Laboratory data

Researchers measured CrTe (hexagonal pyrrhotite structure) and found that its unit cell is a = 3.989 Å, c = 6.224 Å.
When Bi2Se3 (R-3m) is measured, the unit cell is a = 4.13 Å, c = 28.55 Å.
Researchers measured (NH4)2VOF5 (powder, tetragonal) and found that its unit cell is a = 9.17 Å, c = 17.64 Å.
Researchers measured Y2Ba5Cu8O17 (oxygen content 17-δ) and found that its unit cell is a = 3.871 Å, b = 3.848 Å, c = 27.16 Å.
Researchers measured Pb (Fm-3m, fcc, 293 K) and found that its unit cell is a = 4.945 Å.
Researchers measured Pb9As13S28 (liveingite, monoclinic) and found that its unit cell is b = 70.9 Å.
When HgAl2Te4 (defect chalcopyrite, structure assignment marked uncertain, 298 K) is measured, the unit cell is a = 6.004 Å, c = 12.11 Å.
When KNCS (I, orthorhombic, 298 K) is measured, the unit cell is a = 6.63 Å, b = 6.66 Å, c = 7.58 Å.
When Ag is measured, the unit cell is a = 4.09 Å.
Researchers measured CrP (orthorhombic) and found that its unit cell is a = 5.36 Å, b = 3.11 Å, c = 6.02 Å.
When K2B4O7(H2O)4 is measured, the unit cell is a = 12.899 Å, b = 11.774 Å, c = 6.859 Å.
Researchers measured Ba5OH(PO4)3 (H5_7 type) and found that its unit cell is a = 10.22 Å, c = 7.68 Å.
Researchers measured OsTe2 (Pa-3, C2) and found that its unit cell is a = 6.425 Å.
Researchers measured Cr0.8Nb0.01S (hexagonal Cr1-xS type, inclusion in steel, microprobe composition) and found that its unit cell is a = 3.47 Å, c = 5.824 Å.
Researchers measured ZnIn2Se4 (I-4) and found that its unit cell is a = 5.71 Å.
When CuV2S4 (Fd-3m, spinel) is measured, the unit cell is a = 9.824 Å.
When LiMg0.5Ti1.5O4 (spinel, superstructure) is measured, the unit cell is a = 8.37 Å.
When FeSe (P63/mmc, NiAs type) is measured, the unit cell is a = 3.644 Å.
Researchers measured Sr2(BN2)Cl (orthorhombic) and found that its unit cell is a = 12.408 Å.
Researchers measured PuCl3 (P63/m, Y(OH)3 type) and found that its unit cell is a = 7.395 Å, c = 4.246 Å.
Researchers measured Ta (Im-3m, bcc) and found that its unit cell is a = 3.307 Å.
Researchers measured FeCO3 (R-3c, siderite) and found that its unit cell is a = 4.69 Å, c = 15.3 Å.
Researchers measured CrN (film, cubic, deposited at 200 °C on steel) and found that its unit cell is a = 4.13 Å.
When LiSmS2 (Fm-3m, NaCl type, disordered cations) is measured, the unit cell is a = 5.588 Å.
When ZnS (α) is measured, the unit cell is a = 3.814 Å, c = 6.257 Å.
Researchers measured BaHf0.9Y0.1O3 (cubic perovskite, oxygen-deficient O3-y, 298 K) and found that its unit cell is a = 4.18 Å.
When ZnS (P63mc, 8H) is measured, the unit cell is a = 3.82 Å, c = 24.96 Å.
When Li2SnO3 (β) is measured, the unit cell is a = 5.289 Å, b = 9.187 Å, c = 10.026 Å.
When Ca2Al(PO4)2OH (bearthite, monoclinic) is measured, the unit cell is c = 8.24 Å.
When HfBe5 (P6/mmm, CaZn5 type) is measured, the unit cell is a = 4.534 Å, c = 3.471 Å.
Researchers measured Cd2.8Bi8.1S15 (pavonite homologue N=2,3) and found that its unit cell is a = 13.11 Å, b = 3.99 Å, c = 24.71 Å.
When YCo3FeB (P6/mmm, CeCo4B type, 298 K) is measured, the unit cell is a = 5.066 Å, c = 6.859 Å.